{"formula": "LiClO4 (298 K)", "source": "experimental", "heat capacity [cal/(mol K)]": 25.1}
{"formula": "SiO2 (cristobalite, 298 K)", "source": "experimental", "heat capacity [cal/(mol K)]": 10.7}
{"formula": "Al2O3(H2O) (diaspore, 298 K)", "source": "experimental", "heat capacity [cal/(mol K)]": 25.22}
{"formula": "Ta (273 K)", "source": "experimental", "heat capacity [cal/(mol K)]": 6.174}
{"formula": "Ag3PO4 (293 to 325 K)", "source": "experimental", "heat capacity [cal/(mol K)]": 37.5}
{"formula": "La2(MoO4)3 (constant value given for the temperature range, 273 to 307 K)", "source": "experimental", "heat capacity [cal/(mol K)]": 86}
{"formula": "Tm2O3 (298 K)", "source": "experimental", "heat capacity [cal/(mol K)]": 27.9}
{"formula": "NbC0.50 (300 K)", "source": "experimental", "heat capacity [cal/(mol K)]": 7.33}
{"formula": "B (crystalline, not amorphous, 298.16 K)", "source": "experimental", "heat capacity [cal/(mol K)]": 2.65}
{"formula": "CsOH (298 K)", "source": "experimental", "heat capacity [cal/(mol K)]": 16.22}
{"formula": "USi2 (298 K)", "source": "experimental", "heat capacity [cal/(mol K)]": 20}
{"formula": "UO2 (sample contained 0.7% UO3, 300 K)", "source": "experimental", "heat capacity [cal/(mol K)]": 15.38}
{"formula": "K2CrO4 (290 to 371 K)", "source": "experimental", "heat capacity [cal/(mol K)]": 35.9}
{"formula": "NbC0.996 (298.15 K)", "source": "experimental", "heat capacity [cal/(mol K)]": 8.8}
{"formula": "Sm (273 K)", "source": "experimental", "heat capacity [cal/(mol K)]": 6.49}
{"formula": "FeS (α, iron-rich pyrrhotite, 298 K)", "source": "experimental", "heat capacity [cal/(mol K)]": 12.08}
{"formula": "Li2BeF4 (298 K)", "source": "experimental", "heat capacity [cal/(mol K)]": 32.33}
{"formula": "Au (mean over 0-100 C, 273 to 373 K)", "source": "experimental", "heat capacity [cal/(mol K)]": 6.22}
{"formula": "FeSe0.96 (α, 298 K)", "source": "experimental", "heat capacity [cal/(mol K)]": 13.088}
{"formula": "V (bcc, 293 K)", "source": "experimental", "heat capacity [cal/(mol K)]": 5.89}
{"formula": "Co (α, hexagonal, 298 K)", "source": "experimental", "heat capacity [cal/(mol K)]": 5.93}
{"formula": "PbO2 (α, orthorhombic)", "source": "experimental", "heat capacity [cal/(mol K)]": 14.87}
{"formula": "MnTiO3 (I, 290 K)", "source": "experimental", "heat capacity [cal/(mol K)]": 23.63}
{"formula": "B (R-3m, β-rhombohedral, 298 K)", "source": "experimental", "heat capacity [cal/(mol K)]": 2.65}